Reported measurements

In the laboratory, Ag2Se (α, orthorhombic) shows a unit cell of b = 7.065 Å.
According to lab measurements, Na9(SO4)4(IO3) (hectorfloresite) has a unit cell of a = 18.775 Å, b = 6.936 Å, c = 14.239 Å.
In the laboratory, NbC0.73 (Fm-3m, B1 (rock-salt type), disordered vacancies) shows a unit cell of a = 4.442 Å.
According to lab measurements, C60 (2D-T tetragonal polymer, polymerised at 2.3-2.5 GPa, 820 K) has a unit cell of a = 9.082 Å, c = 14.99 Å.
According to lab measurements, Ti4Al3Nb (P63/mmc, ω0 (τ), B8_2, Ni2In type) has a unit cell of a = 4.58 Å, c = 5.52 Å.
According to lab measurements, (NH4)2Ca(B4O5(OH)4)2(H2O)8 has a unit cell of a = 11.556 Å, b = 12.583 Å, c = 16.679 Å.
According to lab measurements, FeRh (prepared by melting, 288 K) has a unit cell of a = 2.987 Å.
In the laboratory, Na24In5O15 (I-43m) shows a unit cell of a = 11.076 Å.
In the laboratory, Nb3S4 (P63/m, hexagonal) shows a unit cell of a = 9.581 Å, c = 3.375 Å.
In the laboratory, U (P42nm, β-U (Ab)) shows a unit cell of a = 10.759 Å, c = 5.653 Å.
According to lab measurements, HfS3 (ZrSe3 type) has a unit cell of b = 3.594 Å.
In the laboratory, Nb0.5Zr0.5 (polycrystal, bcc, cold-worked solid solution) shows a unit cell of a = 3.433 Å.
According to lab measurements, CsSbF6 (R-3m, powder, trigonal) has a unit cell of a = 7.904 Å, c = 8.254 Å.
According to lab measurements, ScH2 (cubic) has a unit cell of a = 4.783 Å.
In the laboratory, NiS (P63/mmc, NiAs type, basal-plane metal-metal distance) shows a unit cell of a = 3.43 Å.
According to lab measurements, Er3Al5O12 (Ia-3d, garnet) has a unit cell of a = 11.962 Å.
According to lab measurements, Mn0.98Cu0.02CoGe (P63/mmc, polycrystal, Ni2In type, annealed melt-spun ribbon, 298 K) has a unit cell of a = 4.079 Å, c = 5.318 Å.
In the laboratory, CaB6 (Pm-3m, cubic) shows a unit cell of a = 4.145 Å.
In the laboratory, NiP3 (Im-3, skutterudite) shows a unit cell of a = 7.819 Å.
In the laboratory, Sc2Be3Si6O18 (P6/mcc, bazzite) shows a unit cell of a = 9.51 Å, c = 9.11 Å.
In the laboratory, Sr2TbSbO6 (tetragonal) shows a unit cell of a = 8.28 Å, c = 8.248 Å.
According to lab measurements, Mn(OH)2 (hexagonal) has a unit cell of a = 3.34 Å.
In the laboratory, Na2Pd(CN)4(H2O)3 (triclinic) shows a unit cell of a = 15.403 Å, b = 9.049 Å, c = 7.388 Å.
According to lab measurements, Ca4Y6Si4P2O26 (P63/m, apatite) has a unit cell of a = 9.35 Å, c = 6.82 Å.
According to lab measurements, Pu2S3 (β, orthorhombic) has a unit cell of a = 7.18 Å, b = 10.5 Å, c = 12.98 Å.
In the laboratory, Ni3Sn (P63/mmc, Mg3Cd type, LT, annealed at 700 °C, in Ni-P-Sn multiphase sample) shows a unit cell of a = 5.297 Å.
According to lab measurements, Ca0.83Ce0.17ZrTi1.66Al0.34O7 (powder, zirconolite-2M) has a unit cell of a = 12.441 Å, b = 7.239 Å, c = 11.341 Å.
In the laboratory, TmFeO3 (powder, orthorhombic perovskite, Pbnm setting) shows a unit cell of a = 5.247 Å, b = 5.567 Å, c = 7.595 Å.
According to lab measurements, Nd1.82Ce0.18CuO4 (film, c-axis oriented on SrTiO3, air-annealed) has a unit cell of c = 12.03 Å.
In the laboratory, Cs2NaBi(NO2)6 (J2_1 or related cubic structure) shows a unit cell of a = 11.17 Å.
According to lab measurements, Nb4N3 (I4/mmm, γ) has a unit cell of a = 4.386 Å, c = 8.683 Å.
In the laboratory, Ag3Al (beta' (beta-Mn type)) shows a unit cell of a = 6.92 Å.